[measured] BaSO4 (Pnma, barite, isotropic average, natural mineral): transverse speed of sound = 2260 m/s
[measured] Pr (P63/mmc, α-La type (dhcp)): transverse speed of sound = 1410 m/s
[measured] MgAl2O4 (spinel, along [100]): transverse speed of sound = 6500 m/s
[measured] Zn4Si2O7(OH)2(H2O) (hemimorphite, single observed shear mode, near a-b plane; along = direction cosines, along [-0.541,0.841,-0.013], 298 K): transverse speed of sound = 2450 m/s